Values from experiment

formula & method & linear thermal expansion coefficient [10⁻⁶/K] \\
\hline
BP (F-43m, zincblende, 400 K) & experiment & 3.65 \\
Hf (polycrystal, 97% Hf) & experiment & 6 \\
LaNbO4 (I41/a, scheelite, undoped, from unit cell expansion, 773 to 1273 K) & experiment & 7.1 \\
Cu (electrical copper, 293 to 373 K) & experiment & 16.6 \\
Nd2S3 (cubic) & experiment & 12.9 \\
Al (273 to 373 K) & experiment & 23.5 \\
NaCl (293 K) & experiment & 39.7 \\
SiO2 (β2 tridymite, mean from 25 C, includes lower transitions, 298 to 436 K) & experiment & 31.9 \\
Fe (delta (bcc), 1661 to 1775 K) & experiment & 23.6 \\
Ba (100 K) & experiment & 17.5 \\
Cu2O & experiment & 2.5 \\
ZnSe (800 K) & experiment & 10.9 \\